Values from experiment

composition, source, Poisson's ratio
"Be (polycrystal, grade O-30H)", lab-measured, 0.08
Na, lab-measured, 0.315
"NaCl (Fm-3m, halite)", lab-measured, 0.25
"Ir (-S12/S11 from single-crystal compliances, along [100])", lab-measured, 0.299
"Cu (polycrystal, oxygen-free C10100 grade)", lab-measured, 0.343
"Be (P63/mmc, hcp)", lab-measured, 0.04
Ti3SiC2 (298 K), lab-measured, 0.2
W (300 K), lab-measured, 0.279
Ni, lab-measured, 0.314
"Pt ((100) face, in-plane ratio, from elastic compliances, along [100])", lab-measured, 0.419
"Pu (polycrystal, alpha, 298 K)", lab-measured, 0.17
K (bcc), lab-measured, 0.35
"TiO2 (purity 99.6%, sample density 4.01 g/cm3, 296 K)", lab-measured, 0.28
BaSO4 (barite), lab-measured, 0.31
"Si (diamond structure, along [100], 298 K)", lab-measured, 0.279
Ta (annealed), lab-measured, 0.35